Experiments find that ZnO (P63mc, zincite, r13) has a Pockels coefficient of -1.4 pm/V.

Experiments find that Ca2Nb2O7 (at 632.8 nm, r63, clamped, at 60 MHz, 298 K) has a Pockels coefficient of 0.9 pm/V.

Experiments find that KTiOAsO4 (orthorhombic, r33, unclamped) has a Pockels coefficient of 40 pm/V.

Experiment gives LiTaO3 (at 633 nm, r13, clamped (strain-free)) a Pockels coefficient of 7 pm/V.